Values from experiment

Ca2SiO4 (approximate) | lab-measured | melting point 2130 °C
K0.22Sr0.78Nb1.78O5.34 (TPTB-type, congruent) | lab-measured | melting point 1486 °C